Cu2MgSiS4 is a wide-gap material whose gap is 3.2 eV. Ag2SrSiS4 has a wider gap (2.08 eV) than Ir3Si5 (1.2 eV). SiZr3 has a gap of 0 eV. It is a metal. U3Si is metallic, so its gap is 0 eV. For URu2Si2, the gap is zero.